Values from experiment

Zn2SiO4 (R-3, willemite, 100 K) | measured | volume thermal expansion coefficient -4.8 10⁻⁶/K
U (Cmcm, α, orthorhombic, 298 to 923 K) | measured | volume thermal expansion coefficient 61.6 10⁻⁶/K
Cu (300 K) | measured | volume thermal expansion coefficient 49.21 10⁻⁶/K
Mg (298 K) | measured | volume thermal expansion coefficient 76.8 10⁻⁶/K
P2O5 (amorphous, mean over range, 78 to 195 K) | measured | volume thermal expansion coefficient 140 10⁻⁶/K
Fe3O4 (Fd-3m, spinel, below Curie temperature, extrapolated to zero pressure) | measured | volume thermal expansion coefficient 39 10⁻⁶/K
MgCO3 (R-3c, magnesite, 500 K) | measured | volume thermal expansion coefficient 40.78 10⁻⁶/K
Ni (298 K) | measured | volume thermal expansion coefficient 40 10⁻⁶/K
MgCl2 (R-3m, chloromagnesite, 293 to 423 K) | measured | volume thermal expansion coefficient 74 10⁻⁶/K
C (Fd-3m, diamond, 298 to 923 K) | measured | volume thermal expansion coefficient 9.1 10⁻⁶/K
Cd (298 K) | measured | volume thermal expansion coefficient 89.4 10⁻⁶/K
Ni (473 K) | measured | volume thermal expansion coefficient 41.9 10⁻⁶/K
PCl5 (90 to 194 K) | measured | volume thermal expansion coefficient 220 10⁻⁶/K
POBr3 (mean over range, 90 to 194 K) | measured | volume thermal expansion coefficient 240 10⁻⁶/K
Ca2Mg5Si8O22(OH)2 (tremolite, 297 to 973 K) | measured | volume thermal expansion coefficient 31.3 10⁻⁶/K
Gd2Fe14B (P42/mnm, above Curie temperature (paramagnetic)) | measured | volume thermal expansion coefficient 39.9 10⁻⁶/K